Laboratory data

As measured, Hf6TiSb4 (for Sb-Sb) is found to have a bond length of 3.28 Å.
Cr5O12 (Pbcn, Cr(III)-O octahedral, average, for Cr-O) was studied experimentally, and its bond length equals 1.97 Å.
ThSi2 (I41/amd, α-ThSi2 type, for Si-Si) was studied experimentally, and its bond length equals 2.39 Å.
Ca (P63/mmc, A3 (hcp), shorter of two near-neighbour distances, for Ca-Ca, 298 K) was studied experimentally, and its bond length equals 3.94 Å.
Ca (Fm-3m, fcc, for Ca-Ca, 300 K) was studied experimentally, and its bond length equals 3.93 Å.
YBa2Cu3O7 (Pmmm, Cu(1)-O(4), chain copper to apical oxygen, for Cu-O) was studied experimentally, and its bond length equals 1.82 Å.
As measured, AuCl3 (P21/c, terminal Cl, for Au-Cl) is found to have a bond length of 2.25 Å.
As measured, S (S6, mean over molecule, for S-S, 163 K) is found to have a bond length of 2.068 Å.
As measured, Si (amorphous, for Si-Si) is found to have a bond length of 2.35 Å.
As measured, Nd (hexagonal, for Nd-Nd) is found to have a bond length of 3.63 Å.
As measured, SnO2 (rutile, for Sn-O) is found to have a bond length of 2.06 Å.
As measured, Bi3Mn4O12(NO3) (P3, powder, Mn(4)-O(3), for Mn-O) is found to have a bond length of 1.86 Å.